In the laboratory, NaAl11O17 (beta-alumina, for Na) shows an activation energy of ionic conduction of 3.77 kcal/mol.